Values from experiment

compound	diffusion coefficient (lab-measured) [cm²/s]
Ni (Fm-3m, fcc, for H, 293 K)	4.1e-10
LiNi0.5Mn0.2Co0.3O2 (layered, approximate, for Li, 333 K)	3e-08
SrFe0.67Co0.33O3 (perovskite, oxygen vacancy diffusion coefficient, not tracer; oxygen-deficient, for O, 1273 K)	4.73e-06
MgH2 (for H, 673 K)	1.5e-12
Cu0.983In0.017 (intrinsic diffusion coefficient, for In, 1043 K)	4.8e-10
Cu0.925Zn0.075 (α, chemical interdiffusion coefficient, read from a curve, for Zn, 1057 K)	3.7e-10
Cu0.9805Zn0.0195 (interdiffusion, 2 wt% Zn, for Zn, 1023 K)	2.5e-10
WO3 (film, sputtered film, Li content near 0, for Li)	2.1e-11
Si (intrinsic, inert Ar anneal, for As, 1273 K)	1.45e-15
W2C (for C, 2673 K)	5e-06
GaN (Mg+N implanted, gyrotron anneal only, at Matano plane, for Mg, 1693 K)	1.2e-12
SiO2 (amorphous, film, for Sb, 1373 K)	1e-16
SiO2 (amorphous, Herasil fused quartz, for Na, 1273 K)	1.1e-05
Fe (γ, for B, 1373 K)	6.1e-07
Zr (P63/mmc, α, for Cu, along c, 1008 K)	1.13e-08
Cr2O3 (lattice diffusion, oxygen activity 1e-5, second crystal of pair, for Cr, 1373 K)	3.7e-18
Si (intrinsic diffusion, for P, 1473 K)	1.1e-12
Zr (α, for Fe, 891 K)	5.4e-09
Si (interstitial Fe+ component only, depth profile, for Fe, 703 K)	4.5e-09
CuI (γ, interdiffusion, about 5 mol% concentration difference, for Ag, 621 K)	1.2e-06
Au0.025Cu0.975 (polycrystal, for Cu, 1133 K)	2.03e-10
SiO2 (amorphous, film, for B, 1173 K)	3e-19
AgMg (50.08 at.% Mg, for Mg, 973.2 K)	4.5e-10
La0.80Sr0.20MnO3 (perovskite, tracer D*, pO2 1 atm, for O, 1273 K)	6.6e-13